{"formula": "FeAl (isothermal, 298 K)", "source": "experimental", "pressure derivative of the bulk modulus": 5.6}
{"formula": "InP (6-coordinate, high-pressure phase)", "source": "experimental", "pressure derivative of the bulk modulus": 1.6}
{"formula": "Mg0.058Fe0.942O (Fm-3m, B1, isothermal, third-order Birch-Murnaghan fit with prior 3.8 ± 0.3, helium medium)", "source": "experimental", "pressure derivative of the bulk modulus": 3.79}
{"formula": "As2S3 (amorphous)", "source": "experimental", "pressure derivative of the bulk modulus": 6.52}
{"formula": "NaCl (936 K)", "source": "experimental", "pressure derivative of the bulk modulus": 6.35}
{"formula": "ZnTe", "source": "experimental", "pressure derivative of the bulk modulus": 4.9}
{"formula": "KCl (Fm-3m, NaCl structure, 295 K)", "source": "experimental", "pressure derivative of the bulk modulus": 5.46}
{"formula": "CaMgSi2O6 (C2/c, diopside, adiabatic, 298 K)", "source": "experimental", "pressure derivative of the bulk modulus": 4.8}
{"formula": "I (isothermal, 298 K)", "source": "experimental", "pressure derivative of the bulk modulus": 6.047}
{"formula": "B (α, Vinet fit to 100 GPa)", "source": "experimental", "pressure derivative of the bulk modulus": 4.2}
{"formula": "Au (298 K)", "source": "experimental", "pressure derivative of the bulk modulus": 6.43}
{"formula": "Sr", "source": "experimental", "pressure derivative of the bulk modulus": 2.5}